Experimental results

formula & method & formation enthalpy [kJ/mol] \\
\hline
Ca3B2O6 (298 K) & experiment & -3420 \\
FeWO4 (298 K) & experiment & -1180 \\